Measured properties

compound, source, cohesive energy [kJ/mol]
Co (sublimation enthalpy to atoms), experimental, 426.7
Eu (sublimation (atomisation) enthalpy), experimental, 176
"Bi (enthalpy of atomisation at 298 K, 298 K)", experimental, 209.6
S (standard enthalpy of atomisation), experimental, 277.2